{"formula": "Li0.28Cd0.72 (printed value is electrical conductivity, 323 K)", "source": "measured", "resistivity [μΩ cm]": 12.1}